Reported measurements

- Mo3Os (Pm-3n, A15, for Mo-Mo): bond length (lab-measured) 2.5 Å